Values from experiment

- CsI (at 632.8 nm): refractive index (experimental) 1.78
- BPO4 (at 589 nm, quartz type, in the basal plane): refractive index (experimental) 1.636